Measured properties

Be (I-70 grade, 298 K) by measurement -> density 1.85 g/cm³
P2O5 (Fdd2, R (orthorhombic)) by measurement -> density 2.72 g/cm³
Au (pure) by measurement -> density 19.3 g/cm³
NaH2PO4(H2O)2 by measurement -> density 1.9 g/cm³
TiH2 (face-centred tetragonal) by measurement -> density 3.91 g/cm³
FeNb3S6 (P6322) by measurement -> density 4.99 g/cm³
Pb0.88La0.12(Zr0.4Ti0.6)0.97O3 (ceramic) by measurement -> density 7.74 g/cm³
Rb10(H2O)20Cd4Te(SnTe4)4 (cubic, calculated from X-ray cell, 203 K) by measurement -> density 3.429 g/cm³
Ag2F (hexagonal) by measurement -> density 8.6 g/cm³
Sr (298 K) by measurement -> density 2.58 g/cm³
Pb6Sb6S14(S3) (moëloite, orthorhombic, calculated from X-ray cell) by measurement -> density 5.86 g/cm³
HgIn2Se4 (tetragonal) by measurement -> density 6.26 g/cm³
Am (293 K) by measurement -> density 13.67 g/cm³
Cu2S (chalcocite) by measurement -> density 5.785 g/cm³
KCl0.205Br0.795 (cubic, 298 K) by measurement -> density 2.613 g/cm³
Cu2GeTe3 (ZnS type, directly measured, not X-ray) by measurement -> density 6.14 g/cm³